Laboratory data

- AlN (wurtzite): piezoelectric coefficient e15 (lab-measured) -0.48 C/m²
- ZnO (hexagonal): piezoelectric coefficient e15 (lab-measured) -0.59 C/m²
- LiTaO3: piezoelectric coefficient e15 (lab-measured) 2.72 C/m²
- K0.8Na0.2NbO3 (orthorhombic, [001]c-poled multidomain): piezoelectric coefficient e15 (lab-measured) 7.4 C/m²
- Li2B4O7 (298 K): piezoelectric coefficient e15 (lab-measured) 0.39 C/m²
- PbTiO3: piezoelectric coefficient e15 (lab-measured) 2.9 C/m²
- LiNbO3: piezoelectric coefficient e15 (lab-measured) 3.705 C/m²
- Na0.5K0.5NbO3 (ceramic, poled, low signal, 298 K): piezoelectric coefficient e15 (lab-measured) 11.3 C/m²
- CdSe (hexagonal, class 6mm): piezoelectric coefficient e15 (lab-measured) -0.14 C/m²
- CdS (hexagonal, class 6mm): piezoelectric coefficient e15 (lab-measured) -0.21 C/m²
- LiNbO3: piezoelectric coefficient e15 (lab-measured) 3.83 C/m²
- BaTiO3: piezoelectric coefficient e15 (lab-measured) 11.6 C/m²